Measured properties

Task: give the experimental result for ZnS (film, chemical bath deposited, may contain O and OH).
Answer: band gap 3.8 eV

Q: What band gap has been measured for TiO2 (P42/mnm, rutile, direct forbidden edge, E perpendicular to c, optical absorption edge, in the basal plane, 80 K)?
A: 3.04 eV.

Task: give the experimental result for AgGaGeS4.
Answer: band gap 2.83 eV

Q: What band gap has been measured for HgBr2?
A: 3.5 eV.

Q: What band gap has been measured for Ca2Pb?
A: 0.46 eV.

Q: What band gap has been measured for AlSb (F-43m, zincblende, indirect, 300 K)?
A: 1.52 eV.

Task: give the experimental result for PbSe (Fm-3m, halite, 0 K).
Answer: band gap 0.14 eV

Task: give the experimental result for GeS (orthorhombic).
Answer: band gap 1.8 eV

Q: What band gap has been measured for Sr0.94Ir0.77O2.68 (orthorhombic perovskite, charge gap of insulating state below 185 K)?
A: 0.03 eV.

Q: What band gap has been measured for AlSb (F-43m, zincblende, indirect)?
A: 1.65 eV.

Task: give the experimental result for KCl.
Answer: band gap 8.4 eV

Q: What band gap has been measured for ZnS (direct)?
A: 3.58 eV.

Q: What band gap has been measured for InAs (298 K)?
A: 0.35 eV.

Q: What band gap has been measured for Se (P21/c, α monoclinic (Se8 rings))?
A: 2.1 eV.

Task: give the experimental result for TiO2 (C2/m, TiO2(B)).
Answer: band gap 3.4 eV

Q: What band gap has been measured for ZnTe (direct, 298 K)?
A: 2.25 eV.

Q: What band gap has been measured for PtAs2?
A: 0.5 eV.

Task: give the experimental result for GaSb (F-43m, sphalerite, at Γ).
Answer: band gap 0.72 eV

Task: give the experimental result for CsGeI3 (direct, p-type, approximate, 298 K).
Answer: band gap 1.6 eV

Q: What band gap has been measured for Hg0.67Cd0.33Te (optical absorption, 298 K)?
A: 0.35 eV.

Q: What band gap has been measured for PbS?
A: 0.44 eV.

Task: give the experimental result for CdS (hexagonal, 6mm).
Answer: band gap 2.47 eV

Q: What band gap has been measured for ZnSe (300 K)?
A: 2.68 eV.

Q: What band gap has been measured for SnSe (film)?
A: 1.1 eV.